As measured, Ag3AsS3 is found to have a density of 5.5 g/cm³. As measured, PbSO4 (anglesite) is found to have a density of 6.4 g/cm³. RbInSnSe4 (cubic, X-ray density) was studied experimentally, and its density equals 4.637 g/cm³. FePO4 (Cmcm, ε, average of three determinations, metastable high-pressure phase) was studied experimentally, and its density equals 3.86 g/cm³. Li3AsO4 (orthorhombic, 288 K) was studied experimentally, and its density equals 3.07 g/cm³. As measured, ZnO (powder, pigment, specific gravity) is found to have a density of 5.65 g/cm³. As measured, NaNO3 (nitratine, from specific gravity) is found to have a density of 2.27 g/cm³. Pr(P3O9)(H2O)3 (P-6, calculated from measured unit cell) was studied experimentally, and its density equals 2.988 g/cm³. YAlO3 (Pnma, GdFeO3 type) was studied experimentally, and its density equals 5.36 g/cm³. As measured, Zn8P12N24Te2 (cubic, from X-ray cell) is found to have a density of 4.32 g/cm³. Ru (α) was studied experimentally, and its density equals 12.2 g/cm³. As measured, Pb2P2S6 (monoclinic) is found to have a density of 4.79 g/cm³. As measured, ZnS (zinc blende) is found to have a density of 4.087 g/cm³. As measured, Ag2S (acanthite, specific gravity) is found to have a density of 7.3 g/cm³. CsAl(SeO4)2(H2O)12 (alum, 298 K) was studied experimentally, and its density equals 2.224 g/cm³. As measured, MnS (α) is found to have a density of 4.056 g/cm³. KCaVO4(H2O)6 was studied experimentally, and its density equals 1.85 g/cm³. MnSO4(H2O)4 (P21/c) was studied experimentally, and its density equals 2.26 g/cm³. CdGeP2 (chalcopyrite) was studied experimentally, and its density equals 4.618 g/cm³. CoI2 (alpha, 298 K) was studied experimentally, and its density equals 5.584 g/cm³. As measured, Na2Al2Si3O10(H2O)2 (Fdd2, natrolite, from X-ray cell) is found to have a density of 2.238 g/cm³. As measured, AlCl3 (hexagonal, previously fused solid, 298 K) is found to have a density of 2.44 g/cm³. BaTiO3 (300 K) was studied experimentally, and its density equals 6.02 g/cm³. SiO2 (amorphous, 298 K) was studied experimentally, and its density equals 2.19 g/cm³. CuO (C2/c, tenorite, X-ray density) was studied experimentally, and its density equals 6.51 g/cm³. As measured, CaMgSi2O6 (diopside, specific gravity) is found to have a density of 3.3 g/cm³. As measured, CaTiSiO5 (monoclinic) is found to have a density of 3.5 g/cm³. SiO2 (β-cristobalite (low-temperature, tetragonal), 293 K) was studied experimentally, and its density equals 2.34 g/cm³. ZnPS3 (monoclinic, calculated from lattice parameters) was studied experimentally, and its density equals 3.24 g/cm³. As measured, W0.75Re0.25 (25 wt% Re alloy) is found to have a density of 19.7 g/cm³. Ni0.903Si0.097 (furnace-cooled from 1273 K, 293 K) was studied experimentally, and its density equals 8.56 g/cm³. As measured, NaF (Fm-3m, villiaumite) is found to have a density of 2.78 g/cm³.